formula & method & nanoindentation hardness [GPa] \\
\hline
W0.95Ta0.05 (polycrystal, unimplanted, 200-300 nm depth) & experiment & 6.96 \\
Bi3Se2Te (film, 200 nm nanocrystalline PLD film, grown at 2.0e-1 Torr He) & experiment & 3.2 \\
Al8.8Cr8.8Mo8.8Ni8.8Ti8.8N56 (Fm-3m, film, NaCl type fcc) & experiment & 15.5 \\
Cu (film, 500 nm electroplated, unaged, annealed 200 C then 250 C) & experiment & 1.39 \\
Nb (polycrystal, 50 mN load) & experiment & 1.26 \\
Cu & experiment & 1.1 \\
ZrO2 (film, monoclinic) & experiment & 18 \\
Ti0.45Cr0.55N (film, vacuum-arc coating, 1.0 kV pulsed bias) & experiment & 29 \\